formula	resistivity (experimental) [μΩ cm]
Ni (Fm-3m, fcc)	6.901